Laboratory data

compound	Knoop hardness (experimental) [kgf/mm²]
SiC (green SiC, 100 g load)	2745
MnS (Fm-3m, (110) face, rocksalt, along [1-11])	142
TiB2	3370
SiO2 (parallel to optical axis, 100 g load, along c)	710
Al2O3 (corundum, 100 g load, average)	2000
Sn (polycrystal, 50 g load)	7.2
SiO2 (quartz)	741
CaMoO4	250
SiC (F-43m, 3C)	2900
W2B5 (120 g load)	2500
C (diamond, natural diamond, typical value, 298 K)	8000
Ge28Sb12Se60 (amorphous)	154
Al2O3 (approximate, abrasive grain)	2100
InAs (cubic)	330
Be2C	2690
Ti ((0001) face, α, 100 g load, crystal B)	90
C (Fd-3m, diamond, approximate value)	6000
MgF2 (tetragonal)	430
C (diamond)	7500
HfC (100 g load)	2830
W (Im-3m, (111) face, bcc, along [11-2])	408
ZrN (Fm-3m, rock-salt (B1), K100 microhardness)	1510
ZnSiP2 (I-42d, chalcopyrite)	1100
LiF (Fm-3m, (001) face, rocksalt, along [100])	96